Reported measurements

Task: give the experimental result for RbPbBP2O8 (tetragonal).
Answer: unit cell a = 7.21 Å, c = 13.99 Å

Task: give the experimental result for Hf (P63/mmc, hcp (A3)).
Answer: unit cell a = 3.19 Å, c = 5.05 Å

Q: What unit cell has been measured for Bi2Sr2CuO6 (film, Bi-2201)?
A: c = 24.61 Å.

Task: give the experimental result for HfC0.60 (Fm-3m, B1 (NaCl)).
Answer: unit cell a = 4.6 Å

Task: give the experimental result for Na3PaF8 (I4/mmm).
Answer: unit cell a = 5.49 Å, c = 10.97 Å

Task: give the experimental result for LiF (cubic, 298 K).
Answer: unit cell a = 4.03 Å

Task: give the experimental result for GdCo5 (P6/mmm, polycrystal, CaCu5 type).
Answer: unit cell a = 4.97 Å, c = 3.97 Å

Q: What unit cell has been measured for AgInTe2 (I-42d, chalcopyrite)?
A: a = 6.42 Å, c = 12.58 Å.

Task: give the experimental result for Sm2Mg3Zn3 (cubic).
Answer: unit cell a = 6.91 Å

Task: give the experimental result for CuMgSb (F-43m, MgAgAs type).
Answer: unit cell a = 6.15 Å

Q: What unit cell has been measured for TlMnF3 (Pm-3m, cubic perovskite, 60 K)?
A: a = 4.24 Å.

Q: What unit cell has been measured for CaLa0.5Ta0.5O3 (monoclinic perovskite)?
A: a = 4.07 Å, b = 4.07 Å, c = 4.07 Å.